Reported measurements

Q: What piezoelectric coefficient d33 has been measured for AgGaGeS4 (effective coefficient, 352 K)?
A: 12 pC/N.